Laboratory data

In the laboratory, InP shows a zone-centre TO phonon of 302 cm⁻¹.
In the laboratory, CsBr (Pm-3m, CsCl type) shows a zone-centre TO phonon of 74.5 cm⁻¹.
According to lab measurements, C (Fd-3m, film, diamond, nanocrystalline film) has a zone-centre TO phonon of 1332 cm⁻¹.
In the laboratory, ZnO (P63mc, wurtzite, A1, along c, 298 K) shows a zone-centre TO phonon of 378 cm⁻¹.
In the laboratory, InSb shows a zone-centre TO phonon of 186 cm⁻¹.
According to lab measurements, CdSe (P63mc, wurtzite, A1) has a zone-centre TO phonon of 171 cm⁻¹.
According to lab measurements, CsI (Pm-3m, film, CsCl structure, 290 K) has a zone-centre TO phonon of 62.1 cm⁻¹.
According to lab measurements, BP (zincblende) has a zone-centre TO phonon of 799 cm⁻¹.